As measured, K4(UO2)6(SO4)3(OH)10(H2O)4 (at 589 nm, zippeite, orthorhombic) is found to have a refractive index of 1.716.
As measured, Si3N4 (amorphous, at 1319 nm) is found to have a refractive index of 2.
KAl2OH(PO4)2(H2O)2 (at 589 nm, middle principal value) was studied experimentally, and its refractive index equals 1.597.
ZnS (at 625 nm, hexagonal, in the basal plane) was studied experimentally, and its refractive index equals 2.354.
As measured, As2S3 (amorphous, at 820 nm) is found to have a refractive index of 2.42.
Al2Si2O5(OH)4 (at 589 nm, livesite, single value for birefringent mineral) was studied experimentally, and its refractive index equals 1.54.
Co (at 1240 nm, along c) was studied experimentally, and its refractive index equals 4.46.
As measured, CaSO4 (powder, anhydrite, pigment, single average value) is found to have a refractive index of 1.59.